The band gap of U3Au3Sn4 is 0 eV, as it is metallic. AuPb2 has no band gap: it is a metal.